| Compound | Band-gap energy (eV) |
|---|---|
| Pt2Y | 0 |
| ScPt2 | 0 |